Experimental results

Measurements on Pt0.8511Ni0.1489 yield a resistivity of 23.6 μΩ cm. By experiment, one obtains for Hg (solid, conductivity, solid, 170.3 K) a resistivity of 15 μΩ cm. By experiment, one obtains for Na (bcc, 293 K) a resistivity of 4.6 μΩ cm. By experiment, one obtains for K (conductivity, 273 K) a resistivity of 6.25 μΩ cm.